Experimental results

Researchers measured MnO (tabulated for use at 1600 °C) and found that its heat of fusion is 44.77 kJ/mol.
When SO3 (γ) is measured, the heat of fusion is 8.6 kJ/mol.
Researchers measured Si2F6 and found that its heat of fusion is 16.3 kJ/mol.
Researchers measured K2Si2O5 and found that its heat of fusion is 31.8 kJ/mol.
Researchers measured H3PO2 and found that its heat of fusion is 10.04 kJ/mol.
When Ge is measured, the heat of fusion is 36.94 kJ/mol.
When P is measured, the heat of fusion is 0.6 kJ/mol.
Researchers measured Zn and found that its heat of fusion is 7.28 kJ/mol.
Researchers measured Ce and found that its heat of fusion is 5 kJ/mol.
When H2O (ice) is measured, the heat of fusion is 5.994 kJ/mol.
When KAlSi3O8 (metastable congruent melting) is measured, the heat of fusion is 57.7 kJ/mol.
Researchers measured Al(NO3)3(H2O)9 (incongruent melting) and found that its heat of fusion is 66.2 kJ/mol.